| Crystal | Band gap (eV) |
|---|---|
| CuLaPbS3 | 1.5 |
| Cu4SnS4 | 0.92 |